Reported measurements

Measurements on Al2SiO5 (kyanite) yield a unit cell of a = 7.1 Å, c = 5.57 Å.
Measurements on In3PS3 (cubic) yield a unit cell of a = 10.789 Å.
By experiment, one obtains for Ni (Fm-3m, A1, 146.65 K) a unit cell of a = 3.517 Å.
By experiment, one obtains for Li2MnSiO4 (orthorhombic Pmn21) a unit cell of a = 6.315 Å, b = 5.375 Å, c = 4.969 Å.
Measurements on HgS (hypercinnabar) yield a unit cell of a = 7.01 Å, c = 14.13 Å.
By experiment, one obtains for Nb31O77F (monoclinic) a unit cell of a = 37.54 Å, b = 3.832 Å, c = 21.18 Å.
Measurements on LiAl(SiO3)2 (β-spodumene, 298 K) yield a unit cell of a = 7.533 Å, c = 9.154 Å.
Measurements on Ga6K20As12.66 (P63/m) yield a unit cell of a = 16.78 Å, c = 5.245 Å.
By experiment, one obtains for YbH2.55 (face-centred cubic) a unit cell of a = 5.192 Å.
By experiment, one obtains for TlZrF5 a unit cell of a = 8.112 Å, b = 7.927 Å, c = 7.929 Å.
By experiment, one obtains for Fe6Ge5Li (monoclinic) a unit cell of a = 8.744 Å, b = 5.045 Å, c = 14.841 Å.
Measurements on YbNiGa (TiNiSi type) yield a unit cell of a = 6.719 Å, b = 4.228 Å, c = 7.278 Å.
Measurements on AlO(OH) (powder, boehmite (γ), synthetic) yield a unit cell of a = 3.695 Å, b = 12.232 Å, c = 2.868 Å.
Measurements on Ti2AlN (P63/mmc, H phase, hexagonal) yield a unit cell of a = 2.994 Å, c = 13.61 Å.
By experiment, one obtains for LiNi0.5Ti0.5O2 (LiFeO2 type) a unit cell of a = 4.144 Å.
By experiment, one obtains for GaAsO4 (hexagonal) a unit cell of a = 5 Å, c = 11.4 Å.